## La2Ni0.5Li0.5O4 (fit includes constant chi0 term, for Ni)
Lab-measured results
effective paramagnetic moment: 1.91 μB

## Eu2(SO4)3 (for Eu, 293 to 628 K)
Lab-measured results
effective paramagnetic moment: 3.62 μB

## CuFe0.5Ge0.5S2 (I-42m, briartite, for Fe)
Lab-measured results
effective paramagnetic moment: 4.92 μB

## Tb0.6Dy0.4Al2 (average per rare-earth atom)
Lab-measured results
effective paramagnetic moment: 10.3 μB

## ReCl4 (from chi*T after subtracting temperature-independent term 230e-6, for Re, 304 K)
Lab-measured results
effective paramagnetic moment: 1.02 μB

## UN (Fm-3m, NaCl type, for U)
Lab-measured results
effective paramagnetic moment: 2.7 μB

## KMnF3 (from Curie-Weiss region, for Mn)
Lab-measured results
effective paramagnetic moment: 5.94 μB

## UOS (P4/nmm, PbFCl type, Curie-Weiss fit below 450 K transition, for U)
Lab-measured results
effective paramagnetic moment: 2.78 μB

## (NO2)Mn(NO3)4 (for Mn, 295 K)
Lab-measured results
effective paramagnetic moment: 4.9 μB

## Cs2VF6 (for V)
Lab-measured results
effective paramagnetic moment: 2.03 μB

## Cs2VCl6 (for V, 80 K)
Lab-measured results
effective paramagnetic moment: 1.4 μB

## KFeF3 (for Fe, 300 K)
Lab-measured results
effective paramagnetic moment: 4.27 μB

## FeS (P63/mmc, NiAs type, for Fe)
Lab-measured results
effective paramagnetic moment: 5.22 μB

## RbMnBr3 (P63/mmc, CsNiCl3 type, temperature-dependent moment, for Mn, 86 K)
Lab-measured results
effective paramagnetic moment: 3.15 μB

## Sc2FeRu4.05Ir0.95B2 (fit 100-350 K, for Fe)
Lab-measured results
effective paramagnetic moment: 2.9 μB

## YVO3 (distorted perovskite, annealed sample, for V)
Lab-measured results
effective paramagnetic moment: 2.8 μB

## Ho2(SO4)3(H2O)8 (for Ho)
Lab-measured results
effective paramagnetic moment: 10.5 μB

## VBr2 (value at the stated temperature, for V, 300 K)
Lab-measured results
effective paramagnetic moment: 2.8 μB

## (NH4)2VF4(H2O)2 (independent of temperature, for V)
Lab-measured results
effective paramagnetic moment: 3.84 μB

## Np(IO3)4 (for Np)
Lab-measured results
effective paramagnetic moment: 2.22 μB

## K4V(CN)6 (for V, 300 K)
Lab-measured results
effective paramagnetic moment: 3.78 μB

## RbFeF3 (Pm-3m, cubic, for Fe)
Lab-measured results
effective paramagnetic moment: 5.82 μB

## DyH3 (for Dy)
Lab-measured results
effective paramagnetic moment: 9.5 μB

## HoNi2B2C (for Ho, along c, 100 to 350 K)
Lab-measured results
effective paramagnetic moment: 10.34 μB

## Cs2NaUCl6 (Curie-Weiss fit above 25 K, for U)
Lab-measured results
effective paramagnetic moment: 2.92 μB

## GdCu (for Gd)
Lab-measured results
effective paramagnetic moment: 8.46 μB

## CsCoF3 (for Co)
Lab-measured results
effective paramagnetic moment: 4.87 μB

## NpNi2 (Fd-3m, MgCu2 type, for Np)
Lab-measured results
effective paramagnetic moment: 2.3 μB

## CrO2(H2O) (for Cr, 310 to 450 K)
Lab-measured results
effective paramagnetic moment: 2.94 μB

## PrRh2Zn20 (Fd-3m, CeCr2Al20 type, for Pr, 30 to 300 K)
Lab-measured results
effective paramagnetic moment: 3.55 μB

## Na4Cr(CN)6 (from susceptibility at 293 K, for Cr, 293 K)
Lab-measured results
effective paramagnetic moment: 3.48 μB

## Nd (for Nd)
Lab-measured results
effective paramagnetic moment: 3.3 μB